Values from experiment

By experiment, one obtains for Co (α, hexagonal) a unit cell of a = 2.517 Å. By experiment, one obtains for W2C (P-3m1, CdI2 type) a unit cell of a = 2.994 Å, c = 4.724 Å. By experiment, one obtains for Si3N4 (powder, β) a unit cell of a = 7.59 Å, c = 2.92 Å. Measurements on CsCaF3 (Pm-3m, perovskite) yield a unit cell of a = 4.52 Å. By experiment, one obtains for Fe2O3 (maghemite (γ), tetragonal) a unit cell of a = 8.34 Å. By experiment, one obtains for YAl3(BO3)4 a unit cell of a = 9.295 Å. Measurements on LiY3GeS7 (hexagonal) yield a unit cell of a = 9.751 Å, c = 5.81 Å. By experiment, one obtains for In2TiO5 a unit cell of a = 7.237 Å, b = 3.429 Å, c = 14.86 Å. By experiment, one obtains for Mg3As2 (P-3m1, La2O3 type) a unit cell of a = 4.264 Å, c = 6.738 Å. By experiment, one obtains for ErH2 (Fm-3m, fluorite, 298 K) a unit cell of a = 5.128 Å. By experiment, one obtains for TbRhSn (P-62m, Fe2P type) a unit cell of a = 7.542 Å, c = 3.796 Å. Measurements on Cs4(UO2)5(OH)6F8(H2O)8 (cubic) yield a unit cell of a = 10.14 Å. Measurements on CsH3(SeO3)2 (phase I, 298 K) yield a unit cell of a = 9.347 Å, b = 6.54 Å, c = 5.85 Å. Measurements on Nb0.137Ti0.76Ta0.103 (Im-3m, β (bcc)) yield a unit cell of a = 3.274 Å. By experiment, one obtains for LaCl3(H2O)7 (triclinic reduced Niggli cell, Z=2, 298 K) a unit cell of a = 8.282 Å, b = 9.237 Å, c = 8.058 Å. By experiment, one obtains for Se (gray, A8, 293 K) a unit cell of a = 4.361 Å, c = 4.959 Å. By experiment, one obtains for PrIr1.4Sn4.6 (cubic, approximate composition) a unit cell of a = 9.704 Å. Measurements on V3N (hexagonal) yield a unit cell of a = 2.835 Å, c = 4.541 Å. By experiment, one obtains for Ba(Mg0.33Nb0.67)O3 (hexagonal ordered perovskite, Ba(Sr0.33Ta0.67)O3 structure) a unit cell of a = 5.77 Å, c = 7.08 Å. By experiment, one obtains for SiC (27R) a unit cell of a = 3.073 Å, c = 67.86 Å. By experiment, one obtains for ZrN0.906F1.28 (subcell) a unit cell of a = 5.186 Å, b = 5.374 Å, c = 5.368 Å. By experiment, one obtains for NiSb2 (marcasite, 298 K) a unit cell of b = 6.317 Å. By experiment, one obtains for InCl2 (orthorhombic) a unit cell of a = 6.864 Å, b = 9.659 Å, c = 10.561 Å. By experiment, one obtains for CeVO3 (orthorhombic perovskite, 298 K) a unit cell of a = 5.541 Å, b = 5.541 Å, c = 7.807 Å.